Laboratory data

## KC8
Measured results
superconducting temperature: 0.15 K

## Tl2Ba2CuO6 (2201, zero resistance, approximate, oxygen content 6+x)
Measured results
superconducting temperature: 80 K

## Ta3Sn
Measured results
superconducting temperature: 6.4 K

## Pd3Te (cI2 (W type))
Measured results
superconducting temperature: 0.76 K

## B4Rh4Tm (B4CeCo4 type (tP18))
Measured results
superconducting temperature: 9.8 K

## Pb2Sr2Y0.5Ca0.5Cu3O8 (resistive onset; oxygen content 8+y)
Measured results
superconducting temperature: 80 K

## Nd2CuO3.8F0.2 (polycrystal)
Measured results
superconducting temperature: 20 K

## Pb (bulk, at one atmosphere)
Measured results
superconducting temperature: 7.2 K